composition	linear thermal expansion coefficient (measured) [10⁻⁶/K]
KAlSi3O8 (orthoclase, tensor component alpha33, Cartesian axes, b unique, along x3, 298 K)	-1.47
Nb (Im-3m, bcc, 298 to 1773 K)	8.68
TiB2 (ceramic, 298 to 373 K)	5.7
ZrZn2 (polycrystal, 12 K)	-0.47
WC (mean)	4.3
Pd (523 K)	12.2
MgF2 (in the basal plane)	8.9
Y2W3O12 (Pbcn, orthorhombic, average linear, 323 to 973 K)	-7
SiC (typical for reinforcement particles)	4.7
SiC (ceramic, representative engineering ceramic)	4.6
Cu0.66Zn0.34 (brass, nominal 65%Cu-35%Zn taken as weight percent, 293 K)	19.1
Pu (Im-3m, ε, bcc, high-temperature phase, true measurement temperature unclear)	25.7
BeO (500 K)	6
Zr2Be17 (polycrystal, 300 to 1755 K)	15.1
Nb (Im-3m, bcc, 291 to 1273 K)	6.97
Ta (100 K)	5.2
C (Fd-3m, diamond, 298 to 1773 K)	4.38
MgO (ceramic, 93.3% dense, 298 to 2573 K)	19
MgO (mean coefficient)	13.5
GaN (along c, 703 K)	6.1
SiC (ceramic, sintered, 273 to 1673 K)	5.4
Si3N4 (amorphous, film)	1.1
Al2O3 (ceramic, transparent lamp tube, mean value)	8
BaTiO3 (ceramic, 296 K)	10.2
BaB4O7 (polycrystal, crystallised glass, 293 to 573 K)	-1.3
Nb (293 K)	6.9
Ni (273 K)	12.48
Si3N4 (ceramic, hot-pressed, typical supplier value, may contain oxide additives)	3.2
Sn (I41/amd, β, average; strongly anisotropic, 15 to 30, 298 to 333 K)	23
SiC (F-43m, 3C, approximate value)	3.8
Co (hcp)	13.36
ZnS	8